Measured properties

composition	work function (measured) [eV]
Ta (Richardson constant also fitted)	4.05